Reported measurements

When Ta2O5 (1373 K) is measured, the electron mobility is 0.05 cm²/(V s).
Researchers measured GaAs (F-43m, 1e+19 carriers per cm³, zincblende, 300 K) and found that its electron mobility is 2200 cm²/(V s).
When InP (1e+17 carriers per cm³, at 1e17 cm-3 doping) is measured, the electron mobility is 3000 cm²/(V s).
When InSb (3.9e+15 carriers per cm³, n-type, along [110], Hall, 77 K) is measured, the electron mobility is 206000 cm²/(V s).
Researchers measured GaAs (film, 2.7e+13 carriers per cm³, n-type, vapor phase epitaxial, Hall, 300 K) and found that its electron mobility is 8620 cm²/(V s).
Researchers measured Ga2O3 (film, 1e+15 carriers per cm³, β, Si-doped, HVPE-grown) and found that its electron mobility is 149 cm²/(V s).
Researchers measured SnO2 and found that its electron mobility is 250 cm²/(V s).
Researchers measured Au (Hall, 298 K) and found that its electron mobility is 29.7 cm²/(V s).
When GaN (film, n-type above 1e18 cm-3, nominally undoped, MBE on c-plane sapphire, Bi surfactant, coalesced grains, Hall) is measured, the electron mobility is 73 cm²/(V s).
When GaAs (near-intrinsic impurity level, 300 K) is measured, the electron mobility is 8500 cm²/(V s).
When Ge (Fd-3m, diamond, intrinsic, 300 K) is measured, the electron mobility is 4000 cm²/(V s).
When In0.53Ga0.47As (1e+17 carriers per cm³, n-type, 298 K) is measured, the electron mobility is 8000 cm²/(V s).
When BaSnO3 (film, epitaxial film on (001) PrScO3, Hall, 298 K) is measured, the electron mobility is 150 cm²/(V s).
Researchers measured C (Fd-3m, diamond, approximate) and found that its electron mobility is 1500 cm²/(V s).
When GaSb (highest experimental value, Hall, 77 K) is measured, the electron mobility is 10000 cm²/(V s).
When ZnO (P63mc, 1e+16 carriers per cm³, wurtzite, approximate peak value, nominally undoped n-type, Hall, 50 to 60 K) is measured, the electron mobility is 1000 cm²/(V s).
When AlP (F-43m, zincblende, typical moderately doped material, 300 K) is measured, the electron mobility is 80 cm²/(V s).
When Cd0.19Hg0.81Te (film, 8e+16 carriers per cm³, n-type, as-grown by MBE at 160 C, Hall, 300 K) is measured, the electron mobility is 6400 cm²/(V s).
Researchers measured ZnO (film, 3.6e+19 carriers per cm³, F-doped, about 0.2 at.% F, ALD film on glass, Hall, 298 K) and found that its electron mobility is 43.66 cm²/(V s).
Researchers measured GaAs (1e+18 carriers per cm³, n-type, approximate, 298 K) and found that its electron mobility is 2000 cm²/(V s).
Researchers measured Y0.25Sb1.75Te3 (film, 3.2e+17 carriers per cm³, n-type, sputtered film, Hall) and found that its electron mobility is 14.641 cm²/(V s).
When GaP (film, undoped n-type epitaxial layer, 5e15 to 1e16 electrons per cm3, Hall, 298 K) is measured, the electron mobility is 120 cm²/(V s).
When CdSe (film, 2e+18 carriers per cm³, as-deposited, n-type, Hall) is measured, the electron mobility is 6.2 cm²/(V s).
When ZnO (approximate, heavily doped n-type, 298 K) is measured, the electron mobility is 100 cm²/(V s).